In the laboratory, Bi1.98Ho0.02Fe4O9 (polycrystal, 298 K) shows a unit cell of a = 7.973 Å, b = 8.441 Å, c = 6.003 Å.

In the laboratory, Sr(OH)2(H2O) shows a unit cell of a = 3.648 Å, b = 6.198 Å, c = 6.713 Å.

In the laboratory, Sm3S2Cl(SiS4) (hexagonal) shows a unit cell of a = 9.936 Å, c = 5.718 Å.

According to lab measurements, TmNiB4 (YCrB4 type, 298 K) has a unit cell of a = 5.793 Å, b = 11.456 Å, c = 3.457 Å.

In the laboratory, Cs2Pt(CN)4(FHF)0.23 (body-centered tetragonal) shows a unit cell of a = 13.051 Å, b = 13.049 Å, c = 5.744 Å.

According to lab measurements, Sm2Fe17H5.2 has a unit cell of a = 8.745 Å, c = 12.68 Å.

In the laboratory, Mn3.429Cr0.571N0.85725 (powder, perovskite type) shows a unit cell of a = 3.849 Å.

In the laboratory, Na5Fe3F14 (high-temperature phase) shows a unit cell of a = 7.34 Å, c = 10.38 Å.